When Ag (polycrystal, 273 to 373 K) is measured, the linear thermal expansion coefficient is 19.4 10⁻⁶/K.

When MgO (powder, coarse-grained sample, 373 K) is measured, the linear thermal expansion coefficient is 12.1 10⁻⁶/K.